Experiments find that Sn0.5Ti5Se8 (monoclinic, made by ion exchange) has a unit cell of a = 18.79 Å, b = 3.575 Å, c = 9.101 Å.
Experiment gives CdIn2Se4 (tetragonal, cell with a = 581.5 pm) a unit cell of c = 11.63 Å.
Experiment gives Co0.5Mn0.5V2O4 (Fd-3m, spinel) a unit cell of a = 8.461 Å.
Experiments find that Au5Hg8 (cI52) has a unit cell of a = 9.92 Å.